## FePd (P4/mmm, CuAu type, atomically ordered)
Measured results
Curie temperature: 750 K

## Bi2NiMnO6 (C2, ceramic, monoclinic double perovskite)
Measured results
Curie temperature: 140 K

## Tb0.5Ho0.5
Measured results
Curie temperature: 80 K

## Fe2F5(H2O)2
Measured results
Curie temperature: 48 K

## Y2NdFe5O12 (Ia-3d, garnet)
Measured results
Curie temperature: 551 K

## MnFeP0.45As0.55
Measured results
Curie temperature: 307 K

## SmCo2Ni3
Measured results
Curie temperature: 385 K

## U3As4
Measured results
Curie temperature: 198 K

## EuH1.9
Measured results
Curie temperature: 16 K

## PrCuAl (Fe2P type)
Measured results
Curie temperature: 36 K

## Mn3SbN
Measured results
Curie temperature: 360 K

## Ni0.8Zn0.2Fe2O4
Measured results
Curie temperature: 720 K